Q: What unit cell has been measured for AuCu (P4/mmm, L10)?
A: a = 3.99 Å.